Some typical values of the band gap are 4.46 eV for Ga4B2O9 and 0.43 eV for Ca5Ga2Sb6.